{"formula": "C (graphite, approximate, in the basal plane)", "source": "experimental", "resistivity [μΩ cm]": 40}
{"formula": "Cu0.925Au0.075 (80 wt% Cu, 293 K)", "source": "experimental", "resistivity [μΩ cm]": 5.28}
{"formula": "Re (hcp, in the basal plane, 700 K)", "source": "experimental", "resistivity [μΩ cm]": 50.2}
{"formula": "Cu (473 K)", "source": "experimental", "resistivity [μΩ cm]": 2.9}
{"formula": "Pt0.826Rh0.174 (10 wt% Rh, 1473 K)", "source": "experimental", "resistivity [μΩ cm]": 51.4}
{"formula": "Al (573 K)", "source": "experimental", "resistivity [μΩ cm]": 6}
{"formula": "Cu (polycrystal, well annealed, 293 K)", "source": "experimental", "resistivity [μΩ cm]": 1.7}
{"formula": "Mo (film, thin film after annealing at 350 C)", "source": "experimental", "resistivity [μΩ cm]": 14}
{"formula": "MoSi2 (C11b, 298 K)", "source": "experimental", "resistivity [μΩ cm]": 21.5}
{"formula": "Cu0.787Ni0.213", "source": "experimental", "resistivity [μΩ cm]": 27.8}
{"formula": "Nb0.44V0.44Ta0.12CoSb (polycrystal, 1e+22 carriers per cm³, half-Heusler, hot pressed, nominal composition, small amount of impurities, 298 K)", "source": "experimental", "resistivity [μΩ cm]": 1272}
{"formula": "Au (1253 K)", "source": "experimental", "resistivity [μΩ cm]": 12.2}
{"formula": "Cu (fcc, ideal (bulk) value)", "source": "experimental", "resistivity [μΩ cm]": 1.7}
{"formula": "Tb (along c, 298 K)", "source": "experimental", "resistivity [μΩ cm]": 101.5}
{"formula": "K (printed as conductivity)", "source": "experimental", "resistivity [μΩ cm]": 7.14}
{"formula": "Ti (bulk)", "source": "experimental", "resistivity [μΩ cm]": 47.8}
{"formula": "Co (conductivity, 298 K)", "source": "experimental", "resistivity [μΩ cm]": 5.88}
{"formula": "Mg0.991Al0.009 (alloy, 1 wt% Al, 293 K)", "source": "experimental", "resistivity [μΩ cm]": 6.25}
{"formula": "Y", "source": "experimental", "resistivity [μΩ cm]": 55}
{"formula": "Zn (P63/mmc, hcp, along c, 293 K)", "source": "experimental", "resistivity [μΩ cm]": 6.05}
{"formula": "Ti3AlCN (MAX phase, residual resistivity ratio 1.5, 300 K)", "source": "experimental", "resistivity [μΩ cm]": 40}
{"formula": "Fe0.717Al0.283 (16 wt% Al)", "source": "experimental", "resistivity [μΩ cm]": 140}
{"formula": "Zn (293 K)", "source": "experimental", "resistivity [μΩ cm]": 5.8}
{"formula": "Cu (commercial copper, 293 K)", "source": "experimental", "resistivity [μΩ cm]": 1.7241}